Experimental results

Experiments find that Dy3(BO3)2F3 (C2/c, Dy1-F2, shortest to the fully ordered F site, for Dy-F, 293 K) has a bond length of 2.333 Å.
Experiments find that Np (α, oP8, for Np-Np, 298 K) has a bond length of 2.599 Å.
Experiment gives NiBr2 (R-3m, CdCl2 type, for Ni-Br) a bond length of 2.57 Å.
Experiments find that Ba6.6Eu1.4Cu16P30 (Pbcn, orthorhombic superstructure of type-I clathrate, Eu guest to nearest cage atom, smaller E20 cage, for Eu-cage atom) has a bond length of 3.125 Å.
Experiment gives Li2Mg2(WO4)3 (Pnma, average over MgO6 octahedra, for Mg-O) a bond length of 2.0908 Å.
Experiment gives KNCS (for C-N) a bond length of 1.149 Å.
Experiments find that NaCa16Si23AlO60(OH)8(H2O)14 (gyrolite, average over silicate tetrahedra, for Si-O) has a bond length of 1.617 Å.
Experiment gives YB12 (Fm-3m, UB12 type, within cubooctahedron, for B-B) a bond length of 1.809 Å.